How wide is the band gap in CsBiGeS4? It's approximately 2.28 eV. In2S3's band gap is approximately 2.0 eV.